Reported measurements

Experiment gives KMnO4 (at 589 nm, greatest principal value) a refractive index of 1.9.
Experiments find that Ca5(SiO4)2(CO3) (P21/c, at 589 nm, spurrite, middle principal value) has a refractive index of 1.7.
Experiments find that SbNbO4 (Pna21, at 589 nm, stibiocolumbite, natural mineral, may contain Ta, middle principal value) has a refractive index of 2.4.
Experiments find that K2Al2(SO4)4 (at 589 nm, hexagonal, approximate, in the basal plane) has a refractive index of 1.5.
Experiments find that Rb2Co(SO4)2(H2O)6 (at 589 nm, least principal value, 298 K) has a refractive index of 1.5.
Experiments find that Al2SiO5 (at 589 nm, kyanite, least principal value) has a refractive index of 1.7.
Experiment gives NaBH4 (at 589 nm) a refractive index of 1.5.
Experiment gives CdS (P63mc, at 2000 nm, wurtzite) a refractive index of 2.3.